Values from experiment

[measured] Na2Te (Fm-3m, CaF2 type): density = 2.9 g/cm³
[measured] SiO2 (Fd-3m, high (β) cristobalite, high-temperature polymorph): density = 2.2 g/cm³